Experimental results

Experiments find that SiC (beta, 298 K) has a formation enthalpy of -73 kJ/mol. Experiments find that ZnO (P63mc, zincite, 298 K) has a formation enthalpy of -348 kJ/mol. Experiments find that Rh2O (298 K) has a formation enthalpy of -100 kJ/mol. Experiments find that ThOCl2 (298 K) has a formation enthalpy of -1230 kJ/mol. Experiment gives CaZrTi2O7 (zirconolite, 298.15 K) a formation enthalpy of -3710 kJ/mol. Experiment gives As2O3 (cubic, 298.15 K) a formation enthalpy of -666 kJ/mol. Experiment gives Zr(HPO4)2 (298 K) a formation enthalpy of -3170 kJ/mol. Experiment gives NiTi2 (298 K) a formation enthalpy of -84 kJ/mol. Experiments find that U3Si2 (tetragonal, 298 K) has a formation enthalpy of -171 kJ/mol. Experiments find that NiO has a formation enthalpy of -244 kJ/mol. Experiment gives Na2SO4 (298 K) a formation enthalpy of -1380 kJ/mol. Experiment gives KHF2 (298 K) a formation enthalpy of -920 kJ/mol.